[lab-measured] Fe3Al2(SiO4)3 (almandine, average over crystal directions, 298 K): longitudinal speed of sound = 8510 m/s
[lab-measured] Ti: longitudinal speed of sound = 6071 m/s
[lab-measured] Cs (295 K): longitudinal speed of sound = 1090 m/s
[lab-measured] TiB2 (ceramic): longitudinal speed of sound = 11285 m/s
[lab-measured] LiNbO3 (R3c, along Y): longitudinal speed of sound = 6883.2 m/s
[lab-measured] LiNbO3 (quasi-longitudinal, along Cartesian y axis, 298 K): longitudinal speed of sound = 6770 m/s
[lab-measured] PbTe (Fm-3m, rock-salt): longitudinal speed of sound = 2910 m/s
[lab-measured] PbSe (Fm-3m, NaCl type): longitudinal speed of sound = 3220 m/s